Reported measurements

Task: give the experimental result for InP (F-43m, zincblende, direct, cryogenic temperature).
Answer: band gap 1.42 eV

Task: give the experimental result for Zn3P2 (approximate value).
Answer: band gap 1.5 eV

Q: What band gap has been measured for SrTb2S4 (orthorhombic)?
A: 2.88 eV.

Task: give the experimental result for YB66 (thermal gap from intrinsic conductivity, electrical conductivity vs temperature).
Answer: band gap 1.0 eV

Q: What band gap has been measured for In0.58Ga0.42As0.9P0.1 (direct)?
A: 0.8 eV.

Q: What band gap has been measured for InSb (extrapolated to 0 K, optical absorption edge, 0 K)?
A: 0.25 eV.

Task: give the experimental result for Ag2CO3.
Answer: band gap 2.3 eV

Task: give the experimental result for PtS2 (layer-type structure).
Answer: band gap 0.95 eV